Measured properties

- Co (hcp, transverse strain also in basal plane; derived from single-crystal elastic constants, in the basal plane): Poisson's ratio (measured) 0.49
- B4C: Poisson's ratio (measured) 0.182
- Ag (isotropic): Poisson's ratio (measured) 0.38
- Ni (298 K): Poisson's ratio (measured) 0.28